Laboratory data

[experimental] HgO (powder, yellow form, 300.5 K): density = 11 g/cm³
[experimental] NaIO3: density = 4.3 g/cm³